Laboratory data

By experiment, one obtains for Si3N4 (film, approximate, antireflection coating) a refractive index of 1.9.
Measurements on GaAs (at 399.8 nm, intrinsic, 298 K) yield a refractive index of 4.4.
By experiment, one obtains for Si2O3 (film, within transparency range) a refractive index of 1.6.
By experiment, one obtains for KAlSi3O8 (at 589 nm, orthoclase, anisotropic crystal) a refractive index of 1.5.
By experiment, one obtains for Al2O3 (R-3c, at 589 nm, corundum, greatest principal value, 293 K) a refractive index of 1.8.
Measurements on CdTe (film, nominal value) yield a refractive index of 2.7.
By experiment, one obtains for Ba0.5Sr0.5Nb2O6 (at 632.8 nm, in the basal plane, 298 K) a refractive index of 2.3.
By experiment, one obtains for (NH4)2Ca(SO4)2(H2O) (P21/m, at 589 nm, koktaite, middle principal value) a refractive index of 1.5.
Measurements on CaF2 (at 9724 nm, 297 K) yield a refractive index of 1.3.
By experiment, one obtains for Ca8Al4(Al4Si5)O12(OH)36(H2O)10 (P21/m, at 589 nm, vertumnite, middle principal value) a refractive index of 1.5.
Measurements on H2(UO2)2(PO4)2(H2O)8 (at 589 nm, hydrogen-autunite, in the basal plane) yield a refractive index of 1.6.
Measurements on TiO2 (I41/amd, film, at 550 nm, anatase, N-doped, CVD film at atmospheric pressure) yield a refractive index of 2.1.
By experiment, one obtains for Al2O3 (sapphire, at 3 GHz, along c, 295 K) a refractive index of 3.4.
Measurements on Ca2Fe(PO4)2(H2O)4 (at 589 nm, anapaite, middle principal value) yield a refractive index of 1.6.
Measurements on Si (at 1240 nm, 300 K) yield a refractive index of 3.5.
By experiment, one obtains for ZrO2 (film, at 550 nm, reactive low-voltage ion plated, unheated substrate) a refractive index of 2.2.